Laboratory data

- GaSe: elastic constant C33 (measured) 34 GPa
- Al0.91Sc0.09N (film, c-textured film): elastic constant C33 (measured) 326 GPa
- Al3Ti (tetragonal): elastic constant C33 (measured) 218 GPa
- Bi (R-3m, α-As type): elastic constant C33 (measured) 38 GPa
- U (orthorhombic, 293 K): elastic constant C33 (measured) 268 GPa
- Mg (hexagonal, 298 K): elastic constant C33 (measured) 62 GPa